Experimental results

In the laboratory, BeBr2 shows a melting point of 793 K. In the laboratory, Y2O3 (approximate) shows a melting point of 2700 K. In the laboratory, Al2O3 shows a melting point of 2300 K. In the laboratory, TaC (cubic) shows a melting point of 4100 K. In the laboratory, AlCl3 (under own vapour pressure, 1690 mm Hg) shows a melting point of 466 K. In the laboratory, (NH3)2(H2O) (solid) shows a melting point of 194 K. In the laboratory, CeB6 (congruent) shows a melting point of 2820 K. In the laboratory, Ba shows a melting point of 1000 K. According to lab measurements, TaC has a melting point of 4160 K. In the laboratory, AlN (P63mc, wurtzite) shows a melting point of 3270 K. According to lab measurements, Tl9BiTe6 has a melting point of 813 K. In the laboratory, TiBe12 (I4/mmm, D2b) shows a melting point of 1820 K.